Values from experiment

## Cu (Fm-3m, fcc, sublimation enthalpy at 298 K, 298 K)
Measured results
cohesive energy: 337.4 kJ/mol

## Cs (enthalpy of atomization)
Measured results
cohesive energy: 78.2 kJ/mol

## W (Im-3m, bcc, sublimation enthalpy, 298 K)
Measured results
cohesive energy: 860.37 kJ/mol

## Pd (enthalpy of sublimation at 25 C, 298 K)
Measured results
cohesive energy: 377.2 kJ/mol

## GeSe
Measured results
cohesive energy: 642 kJ/mol

## Fe (atomization enthalpy at 298 K, 298 K)
Measured results
cohesive energy: 416.3 kJ/mol

## Eu (enthalpy of atomization at room temperature, 298 K)
Measured results
cohesive energy: 178 kJ/mol

## P (enthalpy of atomization of the standard state, 298 K)
Measured results
cohesive energy: 315 kJ/mol

## Rb (standard atomisation enthalpy at 298 K, 298.15 K)
Measured results
cohesive energy: 85.81 kJ/mol

## Ir (standard atomisation enthalpy at 298 K, 298 K)
Measured results
cohesive energy: 669 kJ/mol

## Zn (P63/mmc, hcp, heat of atomization at 298 K, 298 K)
Measured results
cohesive energy: 131 kJ/mol

## C (P63/mmc, graphite, enthalpy of atomisation)
Measured results
cohesive energy: 716.7 kJ/mol

## Cs (Im-3m, bcc, sublimation enthalpy near room temperature)
Measured results
cohesive energy: 78.7 kJ/mol

## Li (enthalpy of sublimation)
Measured results
cohesive energy: 161.5 kJ/mol

## Rh (fcc, atomisation enthalpy at 298 K, 298 K)
Measured results
cohesive energy: 556.5 kJ/mol

## Ti (sublimation enthalpy to atomic gas at 298 K, 298 K)
Measured results
cohesive energy: 473 kJ/mol

## In (standard enthalpy of atomisation from the element's standard state, not 0 K energy)
Measured results
cohesive energy: 240.4 kJ/mol

## Na (standard sublimation enthalpy, 298 K)
Measured results
cohesive energy: 108.8 kJ/mol

## Tc (standard enthalpy of atomisation)
Measured results
cohesive energy: 649 kJ/mol

## Pt (sublimation enthalpy to monatomic gas at 298 K, 298 K)
Measured results
cohesive energy: 565.3 kJ/mol

## Gd
Measured results
cohesive energy: 400 kJ/mol

## Np (enthalpy of atomisation at 298 K, 298 K)
Measured results
cohesive energy: 464.8 kJ/mol

## Be
Measured results
cohesive energy: 321.3 kJ/mol

## Na (standard enthalpy of atomisation)
Measured results
cohesive energy: 107.5 kJ/mol